Laboratory data

- Cu2S (p-type): electron affinity (measured) 4.25 eV
- Kr (solid, from conduction band minimum V0 relative to vacuum): electron affinity (measured) 0.3 eV
- InP (revised for more recent band gap values): electron affinity (measured) 4.4 eV
- SiO2 (amorphous, film, approximate): electron affinity (measured) 0.95 eV
- BaO: electron affinity (measured) 0.57 eV
- ZnSe: electron affinity (measured) 3.6 eV
- C (diamond, fluorine-terminated surface): electron affinity (measured) 2.56 eV
- GaAs: electron affinity (measured) 4.09 eV